Reported measurements

Q: What unit cell has been measured for Zr0.878Ce0.122O2 (P42/nmc, tetragonal, fluorite-type non-primitive cell, 298 K)?
A: a = 5.12 Å, c = 5.22 Å.

Q: What unit cell has been measured for CeRu4B4 (I41/acd, LuRu4B4 type)?
A: a = 7.47 Å, c = 15.09 Å.